{"formula": "MgLa6Ge2S14 (hexagonal)", "source": "lab-measured", "unit cell": "a = 10.37 Å"}